Experimental results

Experiment gives GaAs (n-type, 2e16 cm-3 at 77 K, 80 K) a thermal conductivity of 270 W/(m K).

Experiments find that Au (173 K) has a thermal conductivity of 324 W/(m K).

Experiment gives Cu (approximate value) a thermal conductivity of 408 W/(m K).

Experiment gives Al2O3 (ceramic, 373 K) a thermal conductivity of 30 W/(m K).

Experiment gives SiO2 (amorphous, fused quartz, 1100 K) a thermal conductivity of 1.98 W/(m K).

Experiments find that Al2O3 (sapphire, 200 K) has a thermal conductivity of 82 W/(m K).

Experiments find that Cd (approximate value, 294 K) has a thermal conductivity of 93.5 W/(m K).

Experiment gives Sr4Eu4Ga16Ge30 (Pm-3n, type-I clathrate, 298 K) a thermal conductivity of 1.3 W/(m K).

Experiments find that Ba (200 K) has a thermal conductivity of 19 W/(m K).

Experiment gives B (300 K) a thermal conductivity of 27.5 W/(m K).

Experiment gives Al (film, 30 nm thick polycrystalline film, size-effect reduced, along in-plane, 300 K) a thermal conductivity of 95 W/(m K).

Experiment gives BeO (P63mc, ceramic, zincite (wurtzite), hot-pressed, density 2.87 g/cm3, 873 K) a thermal conductivity of 39.7 W/(m K).

Experiments find that Zn (polycrystal, redistilled, cast, 291 K) has a thermal conductivity of 112.7 W/(m K).

Experiments find that BaSO4 (barite, along a, 298 K) has a thermal conductivity of 1.64 W/(m K).

Experiments find that Si3N4 (ceramic, hot isostatically pressed) has a thermal conductivity of 34 W/(m K).

Experiment gives EuB6 (Pm-3m, CaB6 type) a thermal conductivity of 23 W/(m K).

Experiment gives SiO2 (crystalline, in the basal plane) a thermal conductivity of 6.19 W/(m K).

Experiments find that Mo (300 K) has a thermal conductivity of 138.6 W/(m K).

Experiments find that Y3Sc2Al3O12 (Ia-3d, garnet, undoped, 298 K) has a thermal conductivity of 8.5 W/(m K).

Experiment gives Sc a thermal conductivity of 15.5 W/(m K).

Experiment gives NaCo2O4 (polycrystal, total, 298 K) a thermal conductivity of 2 W/(m K).

Experiment gives Al2O3 (R-3c, ceramic, α, >99.9% pure, 298 K) a thermal conductivity of 38.9 W/(m K).

Experiment gives Al2O3 (ceramic, 99.8% alumina, sintered, not fully dense, 373 K) a thermal conductivity of 23 W/(m K).

Experiment gives (Ni0.08Co0.92)4Sb12 (polycrystal, nanograined, chemically synthesised and hot-pressed, 298 K) a thermal conductivity of 5 W/(m K).

Experiment gives Y2.97Nd0.03Al5O12 (ceramic, 1.0 at% Nd:YAG, 298 K) a thermal conductivity of 9.23 W/(m K).

Experiment gives P (black phosphorus, thickness above 15 nm, along zigzag) a thermal conductivity of 40 W/(m K).

Experiment gives Mo (400 K) a thermal conductivity of 135 W/(m K).

Experiment gives MnBr2(H2O)4 (perpendicular to bc plane, along a*, 2.547 K) a thermal conductivity of 0.05 W/(m K).

Experiment gives SrO (1000 K) a thermal conductivity of 5.5 W/(m K).

Experiment gives ZrB2 (along c, 298 K) a thermal conductivity of 98 W/(m K).

Experiment gives Al0.99793Mn0.00207 (at solidus, along solidification direction, 933 K) a thermal conductivity of 225 W/(m K).

Experiment gives SiC (ceramic, α, sintered with C and B additives, 98.1% dense, 1273.15 K) a thermal conductivity of 36 W/(m K).